Reported measurements

Experiment gives C (Fd-3m, diamond, fit where heat capacity is half the Dulong-Petit value, calorimetric) a Debye temperature of 1860 K.
Experiment gives LiCl (low-temperature limit, calorimetric) a Debye temperature of 422 K.
Experiment gives Be (calorimetric) a Debye temperature of 1035 K.
Experiment gives La (calorimetric) a Debye temperature of 140 K.
Experiments find that Ir (resistivity) has a Debye temperature of 316 K.
Experiments find that SiO2 (quartz, from room-temperature elastic data, elastic, 298 K) has a Debye temperature of 567 K.
Experiment gives Sn (Fd-3m, grey, from data near half the Debye temperature, calorimetric) a Debye temperature of 260 K.
Experiments find that TaC0.78 (calorimetric) has a Debye temperature of 418 K.
Experiments find that Zr5Si3 (calorimetric) has a Debye temperature of 434 K.
Experiments find that CaO (polycrystal, lime, 98% dense, elastic, 298 K) has a Debye temperature of 654 K.
Experiment gives Ca (limit T to 0 K, calorimetric) a Debye temperature of 229 K.
Experiments find that Ru (resistivity) has a Debye temperature of 426 K.